- LiF (652.6 K): linear thermal expansion coefficient (measured) 49 10⁻⁶/K
- ZnS (α, hexagonal): linear thermal expansion coefficient (measured) 5.9 10⁻⁶/K